Laboratory data

## CdF2 (Fm-3m, fluorite)
Measured results
cohesive energy: 229.8 kcal/mol

## B (enthalpy of atomisation at 298 K, 298 K)
Measured results
cohesive energy: 133 kcal/mol

## Co (sublimation enthalpy to monatomic gas at 298 K, 298 K)
Measured results
cohesive energy: 101.6 kcal/mol

## Mg (latent heat of vaporization)
Measured results
cohesive energy: 36.6 kcal/mol

## Ti (P63/mmc, hcp, enthalpy of atomization, 298 K)
Measured results
cohesive energy: 112.5 kcal/mol

## K (sublimation to monatomic vapour, 298 K)
Measured results
cohesive energy: 19.8 kcal/mol

## MgCl2 (0 K)
Measured results
cohesive energy: 245.69 kcal/mol

## V (heat of sublimation at 25 C, 298 K)
Measured results
cohesive energy: 123 kcal/mol